The band gap is 1.5 eV in LaZnPO, against 1.2 eV in samarium cuprate (Sm₂CuO₄).